By experiment, one obtains for MgFe2O4 (spinel, partly inverted, 10% of Mg on A sites, 293 K) a saturation magnetostriction of -6 10⁻⁶.

Measurements on Fe0.76Al0.24 yield a saturation magnetostriction of 30 10⁻⁶.

Measurements on Y3Fe4.2Ga0.8O12 (along [100], 77 K) yield a saturation magnetostriction of -1 10⁻⁶.

Measurements on Li0.5Al0.35Fe2.15O4 (spinel, along [111]) yield a saturation magnetostriction of 0.2 10⁻⁶.

By experiment, one obtains for Y3Fe5O12 (Ia-3d, garnet, along [111], 196 K) a saturation magnetostriction of -3.9 10⁻⁶.

Measurements on Ni84.3Co0.5Al15.1 (polycrystal, 90 K) yield a saturation magnetostriction of -5 10⁻⁶.

By experiment, one obtains for Fe (along [100]) a saturation magnetostriction of 19 10⁻⁶.

By experiment, one obtains for Fe0.764Al0.236 a saturation magnetostriction of 40 10⁻⁶.

By experiment, one obtains for Co70Fe30 (polycrystal, directionally solidified, annealed at 860 C, furnace cooled, 298 K) a saturation magnetostriction of 134 10⁻⁶.

By experiment, one obtains for Ni (along [100], 298 K) a saturation magnetostriction of -53.5 10⁻⁶.

By experiment, one obtains for Y3Fe5O12 (along [111]) a saturation magnetostriction of -2.73 10⁻⁶.

By experiment, one obtains for Fe3O4 (magnetite, along [111]) a saturation magnetostriction of 78.2 10⁻⁶.

By experiment, one obtains for Y3Fe5O12 (polycrystal, garnet, 298 K) a saturation magnetostriction of -2 10⁻⁶.

By experiment, one obtains for Fe81Ga19 (polycrystal, doped with 0.05 at% Tb, directionally solidified) a saturation magnetostriction of 387 10⁻⁶.

Measurements on FeCo (Pm-3m, ordered CsCl type (α1), atomically ordered, along [100]) yield a saturation magnetostriction of 150 10⁻⁶.

Measurements on Mn0.4Co0.6Fe2O4 (along [111], 298 K) yield a saturation magnetostriction of 65 10⁻⁶.

Measurements on Fe (bulk value, along [100]) yield a saturation magnetostriction of 20 10⁻⁶.

Measurements on Fe80Cr3B17 (amorphous, melt-spun metallic glass, 298 K) yield a saturation magnetostriction of 19 10⁻⁶.

Measurements on Fe2O3 (R-3c, hematite, approximate, along [112], 298 K) yield a saturation magnetostriction of 8 10⁻⁶.

By experiment, one obtains for Y3Fe3.66Ga1.34O12 (along [100], 77 K) a saturation magnetostriction of -0.67 10⁻⁶.

By experiment, one obtains for Co0.799Ni0.201 (polycrystal, 20 wt% Ni) a saturation magnetostriction of -25 10⁻⁶.

By experiment, one obtains for MnFe2O4 (Fd-3m, spinel, along [111], 298 K) a saturation magnetostriction of 4.5 10⁻⁶.

Measurements on Fe2.4Ti0.6O4 (titanomagnetite, along [111]) yield a saturation magnetostriction of 95.4 10⁻⁶.

By experiment, one obtains for Fe67Co18B14Si (amorphous) a saturation magnetostriction of 35 10⁻⁶.

Measurements on Tb0.5Dy0.5 (P63/mmc, hcp, under 4.89 MPa axial prestress, along b, 77 K) yield a saturation magnetostriction of 5300 10⁻⁶.

Measurements on Fe (polycrystal, 300 K) yield a saturation magnetostriction of -10 10⁻⁶.

By experiment, one obtains for RbMnF3 (antiferromagnetic state, along [100], 4.2 K) a saturation magnetostriction of 3 10⁻⁶.

By experiment, one obtains for Fe70B22Si8 (amorphous, film, as-deposited, rf sputtered on glass) a saturation magnetostriction of 33.3 10⁻⁶.

By experiment, one obtains for Fe0.651Ni0.349 (polycrystal, fcc, 36 wt% Ni, 87 K) a saturation magnetostriction of 30.5 10⁻⁶.

By experiment, one obtains for Fe0.651Ni0.349 (polycrystal, 87 K) a saturation magnetostriction of 30.5 10⁻⁶.

By experiment, one obtains for Ti0.04Fe2.96O4 (along [100], 293 K) a saturation magnetostriction of -6 10⁻⁶.

Measurements on Fe0.3Co0.7 (approximate; 70% Co) yield a saturation magnetostriction of 90 10⁻⁶.